By experiment, one obtains for CaCO3 (R-3c, calcite) an elastic constant C33 of 84 GPa.
By experiment, one obtains for SiO2 (quartz, 298 K) an elastic constant C33 of 107 GPa.
Measurements on TiAl (γ) yield an elastic constant C33 of 182 GPa.
Measurements on CaMoO4 (tetragonal, 298 K) yield an elastic constant C33 of 126 GPa.
By experiment, one obtains for C (P63/mmc, graphite, highly oriented pyrolytic graphite (HOPG), along c) an elastic constant C33 of 33 GPa.
Measurements on ZnO (hexagonal, constant electric field) yield an elastic constant C33 of 211 GPa.
By experiment, one obtains for Al2O3 (R-3c, α, 600 K) an elastic constant C33 of 488 GPa.
Measurements on SiC (6H, mixed polytype specimen, predominantly 6H, 298 K) yield an elastic constant C33 of 564 GPa.
Measurements on Mn2SiO4 (olivine, 298 K) yield an elastic constant C33 of 207 GPa.
Measurements on TiO2 (tetragonal, 4/mmm) yield an elastic constant C33 of 470 GPa.
By experiment, one obtains for Mg1.834Fe0.166SiO4 (olivine) an elastic constant C33 of 249 GPa.
By experiment, one obtains for KH2PO4 (I-42d, constant electric field, 298 K) an elastic constant C33 of 57 GPa.